CrBe₁₂ is a metal, with no band gap. What is the band gap of Be₅Ir? It has none, as it is a metal. Take the band gap of beryllium aluminate (BeAl₂O₄) to be about 9.0 eV. ZrBe₁₃ is a metallic conductor, and has no band gap.